Reported measurements

In the laboratory, Si (simple hexagonal, to Cmca, approximate) shows a transition pressure of 38 GPa. According to lab measurements, Fe2O3 (R-3c, hematite, approximate onset, to orthorhombic Rh2O3-II-type or perovskite structure) has a transition pressure of 50 GPa. According to lab measurements, CsMnO4 (II, to III, 473 K) has a transition pressure of 3.7 GPa. According to lab measurements, Bi (III, to Bi V) has a transition pressure of 7.8 GPa. According to lab measurements, GaAs (F-43m, zincblende, to orthorhombic GaAs(II), equilibrium) has a transition pressure of 12 GPa. According to lab measurements, FeS (NiAs derivative type, approximate, to metallic phase) has a transition pressure of 7 GPa. In the laboratory, AlSb (beta-Sn type, to unknown phase, onset on loading) shows a transition pressure of 43 GPa. In the laboratory, Pr (oS4, to oP4) shows a transition pressure of 147 GPa. In the laboratory, FeSe (tetragonal, to hexagonal NiAs-type) shows a transition pressure of 12 GPa. According to lab measurements, CsNO3 (I, to II, 480.3 K) has a transition pressure of 0.59 GPa. According to lab measurements, GaAs (pressure calibration point, 298 K) has a transition pressure of 19 GPa. In the laboratory, Fe2O3 (R-3c, hematite, to Aba2 structure, on compression of hematite, 298 K) shows a transition pressure of 67 GPa.